Measured properties

AgGaS2 (I-42d, chalcopyrite, to monoclinic Cc distorted chalcopyrite structure, 298 K) by measurement -> transition pressure 4.2 GPa
FeS (orthorhombic, to monoclinic, onset on compression, tetragonal starting material, 298 K) by measurement -> transition pressure 9 GPa
Lu (hP4 (La type), to hR8 (Pr type), 298 K) by measurement -> transition pressure 88 GPa
SrTe (Fm-3m, NaCl type, to CsCl type) by measurement -> transition pressure 12 GPa
YH3 (hexagonal (hcp metal sublattice), to fcc metal sublattice) by measurement -> transition pressure 7.7 GPa
KNO2 (382.5 K) by measurement -> transition pressure 0.98067 GPa
H2O (ice VI, to cubic ice VII) by measurement -> transition pressure 2.2 GPa
Hf (P63/mmc, α (hcp, A3), to hexagonal ω phase, Hf(II)) by measurement -> transition pressure 38.8 GPa
Si (Si-VI, to hcp structure) by measurement -> transition pressure 40 GPa
Ca (Im-3m, bcc, to primitive cubic) by measurement -> transition pressure 32 GPa
MgSiO3 (P21/c, low-clinoenstatite P21/c, to C2/c high-density clinopyroxene, on increasing pressure, approximate, large hysteresis, 298 K) by measurement -> transition pressure 8 GPa
CuFeS2 (powder, to disordered rocksalt structure, approximate, 298 K) by measurement -> transition pressure 6.5 GPa
GeO2 (α-quartz type, to amorphous, static pressure, approximate) by measurement -> transition pressure 10 GPa
Cs (Fm-3m, Cs II (fcc), to Cs III (fcc), isostructural) by measurement -> transition pressure 4.2 GPa
Hf (ω, to bcc, on compression, 298 K) by measurement -> transition pressure 71 GPa
GaP (F-43m, zincblende, to high-pressure phase GaP-II) by measurement -> transition pressure 22 GPa